Reported measurements

composition	refractive index (experimental)
ZnSiAs2 (at 10000 nm, in the basal plane, 298 K)	3.2
Cu (at 660 nm)	0.09
TiO2 (I41/amd, powder, anatase, 98% anatase pigment, direction-averaged)	2.5
K3Na(SO4)2 (P-3m1, at 589 nm, aphthitalite, along c)	1.5
PbI2 (at 589 nm, middle principal value)	2.8
P2O5 (at 589 nm, tetragonal, in the basal plane)	1.6
Ca(UO2)2(AsO4)2(H2O)10 (I4/mmm, at 589 nm, uranospinite, anomalously biaxial, least principal value)	1.6
K5Ca2Al9Si23O64(H2O)24 (at 589 nm, merlinoite, average index, natural sample with minor Ba and Na)	1.5
Y2O3 (film, visible)	1.7
Ca2Mg5Si8O22(OH)2 (at 589 nm, tremolite, greatest principal value)	1.6
LaBGeO5 (at 1152.4 nm, undoped, along c, 296 K)	1.8
Ir3Si5 (film, at 111.7 nm, polycrystalline film, at 11.10 eV)	0.53
Na0.5Ca0.5Al0.5Mg0.5Si2O6 (P2, at 589 nm, omphacite, greatest principal value)	1.7
CdSe (at 4000 nm, along c, 298 K)	2.5
BaCl2 (at 589 nm, greatest principal value)	1.7
GaP (infrared material)	2.9
SiO2 (C2/c, at 589 nm, coesite, least principal value)	1.6
SbSI (at 633 nm, ferroelectric, along b, 285 K)	3.6
NH4Ce(SO4)2 (at 589 nm, obtained at 70 C in solubility study, greatest principal value)	1.7
GeO2 (at 589 nm, quartz, greatest principal value)	1.7
K2Mg(SO4)2(H2O)4 (at 589 nm, leonite, least principal value)	1.5
Sr(NO3)2 (at 589 nm, 298 K)	1.6
Zn2(SeO3)Cl2 (Pccn, at 589 nm, sophiite, least principal value)	1.7
Zn3(PO4)2(H2O)4 (at 589 nm, β-hopeite, middle principal value)	1.6
Be3Al2Si6O18 (at 589 nm, beryl, hydrothermal, coloured by dopants, along c)	1.6
PbS (Fm-3m, rock-salt)	4
Ca5MgB24O42(H2O)30 (at 589 nm, wardsmithite, along c)	1.5
LiNbO3 (at 589 nm, along c)	2.2
CdO (at 670.8 nm, 298 K)	2.5
Cs2ThF6 (at 589 nm, greatest principal value)	1.5
As28.5S71.5 (amorphous, film, at 632.8 nm, unexposed film)	2.3
LiTaO3 (at 529.1 nm, in the basal plane)	2.2